Laboratory data

composition, source, cohesive energy [kJ/mol]
"Co (enthalpy of sublimation at 298 K, 298 K)", measured, 428.4